Measured properties

## Bi4Ge3O12 (I-43d, eulytite, 573 K)
Experimental results
unit cell: a = 10.54 Å

## Cr5Si3 (T1, tetragonal)
Experimental results
unit cell: a = 9.188 Å, c = 4.65 Å

## Fe2TiO4 (Fd-3m, ulvospinel)
Experimental results
unit cell: a = 8.53 Å

## SmCo12B6 (R-3m, SrNi12B6 type, 298 K)
Experimental results
unit cell: c = 7.458 Å

## TlSb3S5
Experimental results
unit cell: a = 7.23 Å, b = 15.55 Å, c = 8.95 Å

## K2PtCl6 (cubic)
Experimental results
unit cell: a = 9.75 Å

## Sr4Bi6Se13
Experimental results
unit cell: a = 18.398 Å, b = 4.241 Å, c = 17.037 Å

## Fe3C (cementite)
Experimental results
unit cell: a = 4.515 Å, b = 5.077 Å, c = 6.726 Å